Q: What resistivity has been measured for Be (293 K)?
A: 4.17 μΩ cm.

Q: What resistivity has been measured for Bi (at normal temperature, along a)?
A: 109 μΩ cm.

Q: What resistivity has been measured for Ag (polycrystal, 900 K)?
A: 5.61 μΩ cm.

Q: What resistivity has been measured for V (polycrystal, 573.2 K)?
A: 38 μΩ cm.

Task: give the experimental result for Ni (99.9% purity).
Answer: resistivity 7 μΩ cm

Task: give the experimental result for Ag (Fm-3m, fcc).
Answer: resistivity 1.471 μΩ cm

Task: give the experimental result for Tm (polycrystal, 78.2 K).
Answer: resistivity 31 μΩ cm

Q: What resistivity has been measured for Ho (polycrystal, hexagonal close-packed, 298 K)?
A: 81 μΩ cm.

Q: What resistivity has been measured for Co (293 K)?
A: 6.21 μΩ cm.

Task: give the experimental result for Pt0.848Ir0.152 (annealed, composition converted from wt%, 273.15 K).
Answer: resistivity 28.5 μΩ cm

Task: give the experimental result for Pt0.826Rh0.174 (373 K).
Answer: resistivity 21.8 μΩ cm

Q: What resistivity has been measured for Fe0.512Ni0.488 (50 wt% Fe, 100 K)?
A: 12.3 μΩ cm.